[experimental] Ni2Al3 (P-3m1, hexagonal, for Ni-Al): bond length = 2.44 Å
[experimental] Na3PO4(H2O)12 (average P-O bond length, for P-O): bond length = 1.526 Å
[experimental] CsReCl4 (Cl(a) site of Re3Cl12 ion, for Re-Cl): bond length = 2.36 Å
[experimental] Ru (for Ru-Ru): bond length = 2.68 Å
[experimental] Ni3Se4 (C2/m, Cr3S4 type, for Ni-Ni): bond length = 2.61 Å
[experimental] (As2O5)3(H2O)5 (octahedral As site, for As-O): bond length = 1.82 Å
[experimental] Ga2Te5 (I4/m, tetragonal, for Te-Te): bond length = 3.03 Å
[experimental] HfS2 (CdX2 type (layered), for Hf-S): bond length = 2.56 Å
[experimental] YOF (R-3m, powder, rhombohedral, shortest Y-O, for Y-O): bond length = 2.24 Å
[experimental] NbS3 (P-1, triclinic, S2 pair, for S-S): bond length = 2.05 Å
[experimental] CsNb6Cl12O2 (P21/c, shortest Nb-O, for Nb-O): bond length = 1.988 Å
[experimental] BN (P63/mmc, hexagonal, graphite-like, for B-N): bond length = 1.45 Å
[experimental] Tl2Ba2CuO6.080 (Tl-2201, tetragonal, sample with Tc 48 K, for Ba-O): bond length = 2.733 Å
[experimental] ZrCl3 (P63/mcm, β, for Zr-Cl): bond length = 2.55 Å
[experimental] BaS3 (P-421m, tetragonal, for Ba-S): bond length = 3.204 Å
[experimental] Co2P2O7 (P21/c, α, to bridging oxygen of diphosphate, for P-O, 298 K): bond length = 1.57 Å
[experimental] Au3Y3Sb4 (I-43d, Au3Y3Sb4 type, for Au-Sb): bond length = 2.766 Å
[experimental] Tl2Mo6Se6 (P63/m, Tl2Mo6Se6 type, shortest of the cation-chalcogen distances, for Tl-Se): bond length = 3.394 Å
[experimental] Ca0.922Ba0.300Mn0.923In1.570(PO4)3 (alluaudite type, mean of 6, partially occupied site, for In-O): bond length = 2.1481 Å
[experimental] AlN (F-43m, sphalerite (B3), for Al-N): bond length = 1.896 Å
[experimental] MnS2 (Pa-3, pyrite, for S-S): bond length = 2.091 Å
[experimental] CsMnCl3(H2O)2 (mean of 4 O, for Cs-O): bond length = 3.81 Å
[experimental] KAlSi3O8 (microcline, mean of tetrahedron, site T1m, for Si-O): bond length = 1.614 Å
[experimental] NaCl (Fm-3m, halite, six equal cation-anion distances, for Na-Cl): bond length = 2.819 Å